{"formula": "MnP (first of two lines, for Mn, 82 K)", "source": "experimental", "hyperfine field [kOe]": 136}
{"formula": "EuPt2 (for Eu, 4.2 K)", "source": "experimental", "hyperfine field [kOe]": 80}
{"formula": "KFe11O17 (polycrystal, higher-field sextet of two, site not assigned, for Fe, 298 K)", "source": "experimental", "hyperfine field [kOe]": 490}
{"formula": "Co0.03Pd0.97 (at 57Fe probe nuclei, for Fe, 4 K)", "source": "experimental", "hyperfine field [kOe]": 310}